Laboratory data

As measured, NbC (face-centred cubic) is found to have a unit cell of a = 4.469 Å. As measured, N2 (hexagonal, 39 K) is found to have a unit cell of a = 4.03 Å, c = 6.59 Å. As measured, CoF3 (D0_12) is found to have a unit cell of a = 5.07 Å, c = 13.3 Å. ThC0.06 (Fm-3m, fcc, A1, carbon-saturated α-Th, cooled from 1500 °C) was studied experimentally, and its unit cell equals a = 5.12 Å.